{"formula": "Ca2SiO4 (P21/c, β (larnite))", "source": "lab-measured", "density [g/cm³]": 3.3}
{"formula": "AlB10", "source": "lab-measured", "density [g/cm³]": 2.5}
{"formula": "(Ca0.03Na0.47)(Mg4.52Fe1.14Al1.21Mn0.02Ti0.06)(Si6.25Al1.75)O22(OH)2 (Pnma, gedrite)", "source": "lab-measured", "density [g/cm³]": 3.2}
{"formula": "Zr (α (hexagonal))", "source": "lab-measured", "density [g/cm³]": 6.5}
{"formula": "Mg3(AsO4)2(H2O)8 (C2/m, hörnesite, monoclinic)", "source": "lab-measured", "density [g/cm³]": 2.6}
{"formula": "DyS2 (tetragonal)", "source": "lab-measured", "density [g/cm³]": 6.5}
{"formula": "MnZn2SiO4(OH)2 (hodgkinsonite)", "source": "lab-measured", "density [g/cm³]": 4}
{"formula": "Al2O3 (powder, approximate, native oxide, 293 K)", "source": "lab-measured", "density [g/cm³]": 4}
{"formula": "Mo5Si3 (I4/mcm, D8m)", "source": "lab-measured", "density [g/cm³]": 8.2}
{"formula": "Ba3MnNb2O9 (perovskite, theoretical density from lattice constants)", "source": "lab-measured", "density [g/cm³]": 6.3}
{"formula": "NaHSi2O4(OH)2(H2O)2 (Pmna, kanemite, calculated from X-ray cell)", "source": "lab-measured", "density [g/cm³]": 1.9}
{"formula": "BeO (ceramic, semi-sintered, 3-7% porosity listed)", "source": "lab-measured", "density [g/cm³]": 3}